PtF6 (298 K) | experimental | standard entropy 235.6 J/(mol K)
Zn (298 K) | experimental | standard entropy 41.3 J/(mol K)
Ba (298 K) | experimental | standard entropy 62.48 J/(mol K)
MgSO4 (298 K) | experimental | standard entropy 91.4 J/(mol K)
Mo5Si3 | experimental | standard entropy 207.5 J/(mol K)
NaBr (Fm-3m, B1, 298 K) | experimental | standard entropy 86.82 J/(mol K)
C (Fd-3m, diamond, 298 K) | experimental | standard entropy 2.36 J/(mol K)
XeF2 (solid, 298.15 K) | experimental | standard entropy 115.09 J/(mol K)
EuO (Fm-3m, rock-salt, 298 K) | experimental | standard entropy 83.68 J/(mol K)
TiN (Fm-3m, B1, 298.15 K) | experimental | standard entropy 30.3 J/(mol K)
Cr2N (298 K) | experimental | standard entropy 64.9 J/(mol K)
Li (298.2 K) | experimental | standard entropy 28 J/(mol K)